Ga₂S₃
Band gap: 2.84 eV

NbS₃ (P21/m)
Band gap: 0.38 eV

Li₂SrGeS₄
Band gap: 3.75 eV

Ag₅SbS₄
Band gap: 1.6 eV

GeS₂
Band gap: 3.4 eV

MgY₂S₄
Band gap: 2.38 eV